| compound | linear thermal expansion coefficient [10⁻⁶/K], measured |
|---|---|
| Cu (commercial-purity copper C11000, 298 K) | 17 |
| CsI (73 K) | 37.1 |
| CdTe (F-43m, zinc blende, 20 to 420 K) | 4.96 |
| Nd (298 K) | 9.6 |
| In0.64Tl0.36 (50 wt% In, well-annealed alloy, provisional values, 150 K) | 23.3 |
| TaC (ceramic, 298 to 373 K) | 5.9 |
| Gd (8 K) | -0.039 |
| LiAlSi2O6 (β-spodumene, 293 to 1273 K) | 0.9 |
| Al2O3 (ceramic, nominal 99.5% Al2O3, specific gravity 3.89, 298 to 773 K) | 7.6 |
| MgO (919.4 K) | 15.14 |
| GaPO4 (alpha-quartz type, along a, 298 K) | 12.78 |
| B4C | 5.73 |
| Cu (approximate rounded engineering value) | 16.7 |
| GaN (along a, 294 K) | 3.1 |
| Al2O3 (R-3c, sapphire, in the basal plane, 293 K) | 4.5 |
| SiC (fiber) | 5.2 |
| Pb | 28.28 |
| Sr0.5Hf2(PO4)3 (powder, NZP type, along a, 298 to 1273 K) | 1.66 |
| AlSb (300 K) | 4.88 |
| Nd2O3 (293 K) | 11 |
| Ge (300 K) | 6 |
| LiB3O5 (smoothed by quadratic fit in temperature, along a, 473 K) | 105.3 |
| CaAl2O4 (273 to 1473 K) | 6.8 |
| Al2O3 (ceramic, 99.6% Al2O3 substrate, 298 to 1273 K) | 8.3 |